Band gap
- UNi2Ga: 0 eV
- UIr2Zn20: 0 eV